Measured properties

By experiment, one obtains for NbN (film, 4 nm thick film on R-plane sapphire, uncapped) a superconducting temperature of 11.3 K.

Measurements on Na0.28Pb0.72 yield a superconducting temperature of 7.2 K.

By experiment, one obtains for V3Si (Pm-3n, A15, residual resistivity ratio 29) a superconducting temperature of 16.7 K.

Measurements on FeSe (film, tetragonal PbO type, epitaxial film under compressive in-plane strain, highest value of series) yield a superconducting temperature of 12 K.

Measurements on Ir0.28W0.72 yield a superconducting temperature of 4.49 K.

By experiment, one obtains for PrOs4Sb12 (cubic) a superconducting temperature of 1.85 K.

Measurements on NaFe2As2 (I4/mmm, ThCr2Si2 type, metastable) yield a superconducting temperature of 25 K.

Measurements on TlBa2Ca2Cu3O9 (approximate) yield a superconducting temperature of 110 K.